YN is characterized by an energy gap of 1.5 eV. Another example is YP, with an energy gap of 1.0 eV.